{"formula": "Cu0.85Zn0.15 (α, chemical interdiffusion coefficient, for Zn, 973 to 1183 K)", "source": "measured", "activation energy of diffusion [kJ/mol]": 170.8}
{"formula": "AlSb (for Cu, 420 to 770 K)", "source": "measured", "activation energy of diffusion [kJ/mol]": 34.5}
{"formula": "Cd (for Cd, along c, 420 to 600 K)", "source": "measured", "activation energy of diffusion [kJ/mol]": 77.9}
{"formula": "Cu (for D, 800 to 1100 K)", "source": "measured", "activation energy of diffusion [kJ/mol]": 39.2}
{"formula": "AlLi (polycrystal, β, for Li, 100 to 400 K)", "source": "measured", "activation energy of diffusion [kJ/mol]": 10.2}
{"formula": "SiO2 (quartz, dry, 1 bar, for O, 873 to 1123 K)", "source": "measured", "activation energy of diffusion [kJ/mol]": 222}
{"formula": "SiO2 (amorphous, fused silica, 18O tracer, enriched SiO2 glass couple, for O, 1473 to 1673 K)", "source": "measured", "activation energy of diffusion [kJ/mol]": 454}
{"formula": "Pt (polycrystal, high-energy term of two-exponential fit, for Pt, 773 to 1998 K)", "source": "measured", "activation energy of diffusion [kJ/mol]": 390.6}